{"formula": "Au", "source": "measured", "cohesive energy [kcal/mol]": 90.5}